Reported measurements

## Tb2S3 (type A, calculated (X-ray) density)
Lab-measured results
density: 6.3 g/cm³

## PbBi2S4 (Pnma, galenobismutite, from X-ray cell)
Lab-measured results
density: 7.1 g/cm³

## CuSiO2(OH)2 (dioptase)
Lab-measured results
density: 3.3 g/cm³

## Li (printed as specific gravity)
Lab-measured results
density: 0.53 g/cm³